Laboratory data

CdS (P63mc, wurtzite, E1, 25 K) | experimental | zone-centre TO phonon 243 cm⁻¹
LiCl | experimental | zone-centre TO phonon 191 cm⁻¹
SiC (cubic, CVD material with residual strain) | experimental | zone-centre TO phonon 795 cm⁻¹
AlSb (F-43m, zincblende) | experimental | zone-centre TO phonon 319 cm⁻¹
GaN (A1) | experimental | zone-centre TO phonon 532 cm⁻¹
CuCl (F-43m, zincblende) | experimental | zone-centre TO phonon 155 cm⁻¹
KI (300 K) | experimental | zone-centre TO phonon 102 cm⁻¹
RbI (300 K) | experimental | zone-centre TO phonon 75 cm⁻¹